{"formula": "SnTe (lattice part)", "source": "lab-measured", "thermal conductivity [W/(m K)]": 2.6}
{"formula": "MgO (Fm-3m, ceramic, rock-salt, guideline value, technical ceramic, 293 K)", "source": "lab-measured", "thermal conductivity [W/(m K)]": 50}
{"formula": "NaAlSi3O8 (albite, 293 K)", "source": "lab-measured", "thermal conductivity [W/(m K)]": 2.14}
{"formula": "Ag (RRR 30, 293 K)", "source": "lab-measured", "thermal conductivity [W/(m K)]": 421}
{"formula": "IrSb3 (polycrystal, skutterudite, lattice part, hot-pressed, 298 K)", "source": "lab-measured", "thermal conductivity [W/(m K)]": 10.2}
{"formula": "W (polycrystal, 200 K)", "source": "lab-measured", "thermal conductivity [W/(m K)]": 197}
{"formula": "Cu (approximate rounded value, 1300 K)", "source": "lab-measured", "thermal conductivity [W/(m K)]": 350}
{"formula": "Pt (at STP)", "source": "lab-measured", "thermal conductivity [W/(m K)]": 73}